Experimental results

MgAl2O4 (ceramic, spinel) by measurement -> Knoop hardness 1400 kgf/mm²
MgF2 by measurement -> Knoop hardness 500 kgf/mm²